Experiment gives KBr (powder, for Tl, 449 to 483 K) a diffusion prefactor D0 of 1290 cm²/s.